Laboratory data

Experiments find that CaCO3 (R-3c, calcite, 291 K) has a heat capacity of 88 J/(mol K).
Experiments find that KI (298 K) has a heat capacity of 52.93 J/(mol K).
Experiments find that V2O4 (alpha, 298 K) has a heat capacity of 116.98 J/(mol K).
Experiments find that S (monoclinic, 273 to 306 K) has a heat capacity of 23.8 J/(mol K).